Values from experiment

Experiments find that Cl (solid, heat of atomization at 300 K or melting point, whichever lower) has a cohesive energy of 1.4 eV per atom.
Experiment gives SiC (hexagonal, atomization energy from thermochemical data at 298 K, 298 K) a cohesive energy of 6.4 eV per atom.
Experiments find that Fe (Im-3m, α (bcc)) has a cohesive energy of 4.3 eV per atom.
Experiments find that Si has a cohesive energy of 4.6 eV per atom.
Experiments find that Rb2O (atomization enthalpy at 298 K, from measured heats, 298 K) has a cohesive energy of 2.6 eV per atom.
Experiments find that Nd (P63/mmc, dhcp) has a cohesive energy of 3.3 eV per atom.
Experiments find that ZnSe (printed per chemical bond, four bonds per atom pair) has a cohesive energy of 2.6 eV per atom.
Experiments find that Co (heat of sublimation to atoms) has a cohesive energy of 4.4 eV per atom.